Zn (hcp) | lab-measured | cohesive energy 1.35 eV per atom
LaBr3 | lab-measured | cohesive energy 4.32 eV per atom